Experimental results

Experiments find that Ca2.4Th0.6Zr2Fe2.93O12 (I41/acd, tetragonal garnet, relative to alpha-Fe, tetrahedral T1 site, for Fe) has an isomer shift of 0.25 mm/s.